Values from experiment

When In2O3 (film, 2e+20 carriers per cm³, H-doped (IO:H), solid-phase crystallized at 180 C, about 110 nm thick on glass, Hall, 298 K) is measured, the electron mobility is 100 cm²/(V s).